Task: give the experimental result for Ti (heat of sublimation to monatomic gas at 298 K, 298 K).
Answer: cohesive energy 111.8 kcal/mol

Task: give the experimental result for S (enthalpy of atomisation at 298 K, 298.15 K).
Answer: cohesive energy 66.2 kcal/mol

Q: What cohesive energy has been measured for C (hexagonal, sublimation enthalpy to monatomic gas, 298.15 K)?
A: 171.29 kcal/mol.

Task: give the experimental result for CaF2 (experimental atomization energy per formula unit).
Answer: cohesive energy 370.6 kcal/mol

Task: give the experimental result for Rh (enthalpy of atomization at 298.15 K, 298 K).
Answer: cohesive energy 133 kcal/mol

Q: What cohesive energy has been measured for Ta (sublimation enthalpy at 298 K, 298 K)?
A: 187 kcal/mol.

Q: What cohesive energy has been measured for Pb (atomisation enthalpy at 300 K, 300 K)?
A: 47 kcal/mol.

Task: give the experimental result for Mg (heat of sublimation, 0 K).
Answer: cohesive energy 36 kcal/mol

Q: What cohesive energy has been measured for Ta (enthalpy of formation of gaseous atoms, 298 K)?
A: 187 kcal/mol.

Task: give the experimental result for Ag (sublimation to monatomic vapour, 298 K).
Answer: cohesive energy 68 kcal/mol

Task: give the experimental result for K (at 0 K).
Answer: cohesive energy 19.8 kcal/mol

Task: give the experimental result for Ru (P63/mmc, hcp, latent heat of sublimation).
Answer: cohesive energy 160 kcal/mol

Task: give the experimental result for Na (heat of sublimation at 25 C, 298 K).
Answer: cohesive energy 26 kcal/mol

Q: What cohesive energy has been measured for Au (heat of atomisation)?
A: 87 kcal/mol.

Task: give the experimental result for AuI (298 K).
Answer: cohesive energy 117.4 kcal/mol

Q: What cohesive energy has been measured for Al (heat of atomization at 300 K, 300 K)?
A: 78 kcal/mol.